Reported measurements

GaLu (CrB type) was studied experimentally, and its unit cell equals a = 4.217 Å, b = 10.532 Å, c = 3.995 Å.
As measured, CoFeGaO4 (Fd-3m, spinel) is found to have a unit cell of a = 8.361 Å.
Na3NpF8 (I4/mmm) was studied experimentally, and its unit cell equals a = 5.443 Å, c = 10.837 Å.
As measured, CrGa2Sb2 (orthorhombic, metastable, synthesized at 6.3 GPa) is found to have a unit cell of a = 11.781 Å, b = 5.968 Å, c = 5.902 Å.
Yb0.94Fe4Sb12 (Im-3, filled skutterudite) was studied experimentally, and its unit cell equals a = 9.15 Å.
BaCeO3 (perovskite, pseudocubic cell, 1 formula unit) was studied experimentally, and its unit cell equals a = 4.397 Å.
As measured, Cu0.903Zn0.097 (Fm-3m, fcc) is found to have a unit cell of a = 3.64 Å.
Na0.5K0.5Cl was studied experimentally, and its unit cell equals a = 5.991 Å.
Bi4Ti3O12 (pseudotetragonal cell) was studied experimentally, and its unit cell equals a = 3.841 Å, c = 32.83 Å.
As measured, CuZn3 (film, ε, hexagonal close-packed, ε-phase in cold-sprayed Cu-Zn-corundum coating, sprayed at 450 C) is found to have a unit cell of c = 4.298 Å.
As measured, ZrTe (NiAs type) is found to have a unit cell of a = 3.95 Å.
Bi2La2Ti3O12 (I4/mmm, Aurivillius) was studied experimentally, and its unit cell equals a = 3.832 Å, c = 33.014 Å.
As measured, Mn (α (bcc)) is found to have a unit cell of a = 8.914 Å.
FeOOH (lepidocrocite (γ)) was studied experimentally, and its unit cell equals a = 12.4 Å, b = 3.87 Å, c = 3.06 Å.
Nd5Fe2B6 (R-3m, 298 K) was studied experimentally, and its unit cell equals c = 24.07 Å.
As measured, Ba3InAs3 (orthorhombic) is found to have a unit cell of a = 13.84 Å, b = 4.601 Å, c = 14.45 Å.
As measured, Al2La (Fd-3m, C15 Cu2Mg type) is found to have a unit cell of a = 8.145 Å.
Y0.5La0.5TiO3 (orthorhombic perovskite) was studied experimentally, and its unit cell equals a = 5.451 Å, b = 5.662 Å, c = 7.743 Å.
Fe2O3 (maghemite) was studied experimentally, and its unit cell equals a = 8.35 Å.
As measured, Pb9As13S28 (liveingite, monoclinic) is found to have a unit cell of c = 7.914 Å.
Ca5(PO4)2(SiO4) was studied experimentally, and its unit cell equals a = 6.74 Å, b = 15.51 Å, c = 10.13 Å.
As measured, Al3Fe (monoclinic) is found to have a unit cell of a = 15.49 Å, b = 8.08 Å, c = 12.47 Å.
As measured, Eu2(OH)4SO4(H2O)2 (powder) is found to have a unit cell of a = 16.644 Å, b = 3.752 Å, c = 6.27 Å.
As measured, K2Pb(SO4)2 (R-3m, palmierite) is found to have a unit cell of a = 5.497 Å, c = 20.86 Å.
As measured, AlP (298 K) is found to have a unit cell of a = 5.463 Å.
LaTe3 (NdTe3 type) was studied experimentally, and its unit cell equals b = 26.1 Å.
As measured, SmS0.6As0.4 (298 K) is found to have a unit cell of a = 5.77 Å.
As measured, Ca4Sr(PO4)3F (P63, fluorcaphite) is found to have a unit cell of a = 9.485 Å, c = 7 Å.
LiCdBO3 (P6/m, β, hexagonal) was studied experimentally, and its unit cell equals a = 8.324 Å, c = 3.264 Å.
As measured, Hg2GeO4 (thenardite type) is found to have a unit cell of a = 6.603 Å, b = 10.596 Å, c = 11.485 Å.
As measured, CuInSnS4 (cubic) is found to have a unit cell of a = 10.5 Å.
As measured, Ni3Sn4 (Ni3Sn4 type) is found to have a unit cell of c = 5.221 Å.